Bandgap
- NaBa4Ge3S10Cl: 3.49 eV
- Li2EuGeS4: 2.54 eV
- GeTe: 0.7 eV
- GeS: 1.65 eV